YRu4P12 has no bandgap: it is a metal. Y6Ge2.5S14's bandgap is approximately 1.71 eV.